Laboratory data

[measured] NpRh2Sn (Pnma, polycrystal, Fe3C type, 8% Np/Rh antisite disorder, as-cast): Curie-Weiss temperature = -29 K
[measured] Nd2(SO4)3(H2O)8: Curie-Weiss temperature = -44 K
[measured] (NH4)2Mn(SO4)2(H2O)6 (Curie-Weiss law valid above 1 K): Curie-Weiss temperature = 0 K
[measured] PrH2 (polycrystal): Curie-Weiss temperature = -33 K
[measured] Cr(NH3)5I2: Curie-Weiss temperature = 0 K
[measured] NdRh2Ge2: Curie-Weiss temperature = 0 K